Values from experiment

## Ge ((110) face, 298 K)
Experimental results
Knoop hardness: 780 kgf/mm²

## Y0.99Nd0.01VO4 (I41/amd, zircon, Nd-doped, nominally 1 at%)
Experimental results
Knoop hardness: 480 kgf/mm²

## W (Im-3m, (110) face, bcc, along [1-11])
Experimental results
Knoop hardness: 360 kgf/mm²

## BN (cubic)
Experimental results
Knoop hardness: 4600 kgf/mm²